compound & method & unit cell \\
\hline
Cu2HgSiS4 (wurtz-stannite, 300 K) & experiment & a = 7.592 Å, b = 6.484 Å, c = 6.269 Å \\
InP (F-43m, zincblende, 232 K) & experiment & a = 5.868 Å \\
GdRu4P12 (Im-3, skutterudite) & experiment & a = 8.037 Å \\
Sr2CdGe2OS6 (tetragonal) & experiment & a = 9.573 Å \\
SiO2 (high-tridymite) & experiment & a = 5.04 Å \\
TiC0.79N0.15 (Fm-3m, polycrystal, NaCl type) & experiment & a = 4.307 Å \\
Na8Si46 (Pm-3n, type-I clathrate, 298 K) & experiment & a = 10.2 Å \\
(Na0.682Ce0.318)(Ti0.834Nb0.166)O3 (GdFeO3-type perovskite, natural loparite-(Ce), Pbnm setting) & experiment & a = 5.511 Å, b = 5.508 Å, c = 7.796 Å \\
FeAsS (arsenopyrite, natural crystal, slightly As-rich) & experiment & b = 5.664 Å \\
Fe3C (cohenite) & experiment & a = 5.06 Å, b = 6.73 Å, c = 4.51 Å \\
NiAs (P63/mmc, NiAs type, composition may deviate from nominal) & experiment & a = 3.61 Å, c = 5.03 Å \\
VB (orthorhombic) & experiment & a = 3.06 Å, b = 8.048 Å, c = 2.972 Å \\
Fe16N2 (α'' (body-centred tetragonal)) & experiment & a = 5.72 Å \\
Ca2Bi4Ti5O18 (Aurivillius, m = 5) & experiment & a = 5.425 Å, b = 5.403 Å, c = 48.486 Å \\
Cs3Sb (Cs3Sb type) & experiment & a = 9.147 Å \\
CrCl3 (monoclinic, A2/m setting) & experiment & a = 6.123 Å, b = 10.311 Å, c = 5.956 Å \\